Laboratory data

composition	melting point (measured) [°C]
SiO2 (cristobalite)	1717
Cr2O3 (R-3c, corundum, reported values scatter from 1990 C upwards)	2440